Bi2Sr2CuO6 (I4/mmm, Bi2201) by measurement -> superconducting temperature 10 K